Experimental results

compound	monoclinic angle β (measured) [°]
LaB5O9 (β)	105.17